Measured properties

| composition | unit cell, experimental |
|---|---|
| RbO2 | a = 6.012 Å, c = 7.044 Å |
| Sb2S3 (stibnite) | b = 11.3 Å, c = 3.84 Å |
| YbH2.55 (face-centred cubic) | a = 5.192 Å |
| Li3P7 (crystalline, oP40, 293 K) | a = 9.75 Å, b = 10.532 Å, c = 7.596 Å |
| SrVO2.84 (polycrystal, perovskite (n=∞)) | a = 3.849 Å |
| PbThF6 (P-3c1, LaF3 type) | a = 7.28 Å, c = 7.404 Å |
| LuN (Fm-3m, rock-salt) | a = 4.766 Å |
| HgSb4S8 (livingstonite) | a = 21.48 Å |
| In3Pd2 (P-3m1, D5_13 type) | a = 4.53 Å, c = 5.5 Å |
| SnSSe (P-3m1, CdI2 type (C6)) | c = 6.047 Å |
| HoFeO3 (orthorhombic perovskite) | a = 5.278 Å, b = 5.591 Å, c = 7.602 Å |
| FeF3 (Fd-3m, cubic pyrochlore, 298 K) | a = 10.325 Å |
| FeOOH (δ) | a = 2.94 Å, c = 4.49 Å |
| TiS (R-3m, TiS (R9,9) type) | a = 3.42 Å, c = 26.5 Å |
| CrS (room-temperature form, NiAs type) | a = 3.46 Å |
| LuCo4Ge2 (P42/mnm, ZrFe4Si2 type) | a = 7.199 Å, c = 3.735 Å |
| SrFe0.95S0.05O3 (powder, cubic, oxygen-deficient (3-delta, delta unspecified), heated in O2) | a = 3.869 Å |
| KY(WO4)2 | a = 8.05 Å, b = 10.35 Å, c = 7.54 Å |
| Ca2BAsO4(OH)4 (cahnite) | c = 6.19 Å |
| Au3Zn (orthorhombic) | a = 16.65 Å, b = 5.585 Å, c = 5.594 Å |
| CeNi3 (hP24) | a = 4.98 Å, c = 16.54 Å |
| Pb2V2Se2O11 (triclinic) | a = 6.832 Å, b = 7.181 Å, c = 9.857 Å |
| Rb0.4Zn0.4Co1.6F6 (hexagonal tungsten bronze, orthorhombic deformation) | a = 7.292 Å, b = 12.597 Å, c = 7.425 Å |
| Ba(Sc0.5Ta0.5)O3 (perovskite, (NH4)3FeF6 structure) | a = 8.222 Å |
| Ru2Si3 (orthorhombic) | a = 11.074 Å, b = 8.957 Å, c = 5.533 Å |
| CoAl2F8(H2O)2 (Fe3F8(H2O)2 type) | a = 7.211 Å, b = 7.157 Å, c = 7.146 Å |
| CaS (cubic) | a = 5.69 Å |
| Ti2Be17 (R-3m, α, Nb2Be17 type) | c = 10.84 Å |
| Pd2ZrIn (Fm-3m, polycrystal, L2_1 Heusler) | a = 6.536 Å |
| Na2BeSiO4 (orthorhombic) | a = 9.861 Å, b = 4.911 Å, c = 13.875 Å |
| Zn (P63/mmc, hcp, 290 K) | a = 2.659 Å, c = 4.935 Å |
| BaSi2O5 (orthorhombic) | a = 4.629 Å |